Laboratory data

- FeTiO3 (R-3, for Fe): effective paramagnetic moment (experimental) 5.23 μB
- FeS (Curie-Weiss fit at high temperature, nominally stoichiometric, for Fe): effective paramagnetic moment (experimental) 5.24 μB
- Nd (dhcp, for Nd): effective paramagnetic moment (experimental) 3.3 μB
- K2ReCl6 (for Re): effective paramagnetic moment (experimental) 3.63 μB
- FeGe (P6/mmm, hexagonal, for Fe): effective paramagnetic moment (experimental) 3.19 μB
- K2Mn(SO4)2(H2O)6 (for Mn, 80 K): effective paramagnetic moment (experimental) 5.9 μB
- Cr(NH3)6Cl3 (for Cr): effective paramagnetic moment (experimental) 3.88 μB
- CoO (for Co): effective paramagnetic moment (experimental) 4.96 μB